Laboratory data

formula	formation enthalpy (lab-measured) [kcal/mol]
Cs2SbBr6 (298 K)	-268.3
Na2HPO3 (298 K)	-338
RbBH4 (Fm-3m, face-centred cubic, 298 K)	-59
Mo2B (I4/mcm, C16, tetragonal)	-25.5
Co3O4 (Fd-3m, spinel, 298 K)	-216.3
SiC (F-43m, β, cubic, 298 K)	-15.6
InS (298 K)	-32
NiAl2O4 (298 K)	-459.25
Yb2O3 (body-centred cubic, 298 K)	-433.7
ZrCl4 (298 K)	-230
MgF2 (298 K)	-264.9
BaN2 (298 K)	-41
Zr6Si5 (298 K)	-205
GeO2 (tetragonal, 298 K)	-138.66
Na2S2O6(H2O)2 (orthorhombic)	-542.5
K2SO3 (291 K)	-267.7
K2Al2Si6O16 (adularia, 298 K)	-1917.5
Ca(IO3)2 (298 K)	-239.6
Na2MoO4 (II)	-368
PbS (NaCl type, 298 K)	-22.5
BaTiO3	-394.8
CrS1.17 (298 K)	-39.5
Li2O (fluorite type, 298 K)	-142.4
Al2SiO5 (sillimanite, 298 K)	-619.8